By experiment, one obtains for CaSnO3 (film, 3.3e+19 carriers per cm³, La-doped n-type, epitaxial, maximum value, 298 K) an electron mobility of 42 cm²/(V s).
By experiment, one obtains for HgS (α, along c) an electron mobility of 30 cm²/(V s).
Measurements on CdSe (800 K) yield an electron mobility of 200 cm²/(V s).
Measurements on GeSe2 (amorphous, drift, 298 K) yield an electron mobility of 0.14 cm²/(V s).
By experiment, one obtains for In0.54Ga0.46As (2.4e+16 carriers per cm³, n-type, undoped, 77 K) an electron mobility of 13620 cm²/(V s).
Measurements on InSb (intrinsic, purest form, drift, 300 K) yield an electron mobility of 80000 cm²/(V s).
By experiment, one obtains for Sn (Fd-3m, grey tin, diamond, light electrons, Hall, 100 K) an electron mobility of 120000 cm²/(V s).
By experiment, one obtains for ZnS an electron mobility of 110 cm²/(V s).
Measurements on CsPbI3 yield an electron mobility of 25 cm²/(V s).
Measurements on Mg (metal, from conductivity times Hall coefficient, Hall) yield an electron mobility of 22 cm²/(V s).
By experiment, one obtains for InSe (film, polycrystalline flash-evaporated n-type film, substrate 433 K, after 15 h annealing, grain-boundary limited, Hall) an electron mobility of 50 cm²/(V s).
By experiment, one obtains for Cd0.976In0.024Cr2Se4 (Fd-3m, spinel, n-type, In-doped, Hall, 300 K) an electron mobility of 56 cm²/(V s).